Experiment gives Pu (standard enthalpy of vaporization to atoms) a cohesive energy of 342 kJ/mol. Experiment gives B (standard atomisation enthalpy at 298 K, 298 K) a cohesive energy of 582 kJ/mol. Experiments find that Os (P63/mmc, hcp, standard enthalpy of atomization, 298 K) has a cohesive energy of 787 kJ/mol. Experiments find that K (0 K) has a cohesive energy of 90 kJ/mol. Experiments find that Ca (enthalpy of atomization) has a cohesive energy of 177 kJ/mol. Experiment gives Os (standard atomisation enthalpy at 298 K, 298 K) a cohesive energy of 787 kJ/mol. Experiment gives Ag (standard sublimation enthalpy) a cohesive energy of 285 kJ/mol. Experiments find that Fe has a cohesive energy of 390 kJ/mol. Experiments find that Zr (standard enthalpy of atomization, 298 K) has a cohesive energy of 609 kJ/mol. Experiments find that Am (enthalpy of atomisation at 298 K, 298 K) has a cohesive energy of 284 kJ/mol. Experiments find that Nb (enthalpy of atomization at room temperature, 298 K) has a cohesive energy of 733 kJ/mol. Experiment gives SiC (0 K) a cohesive energy of 1230 kJ/mol.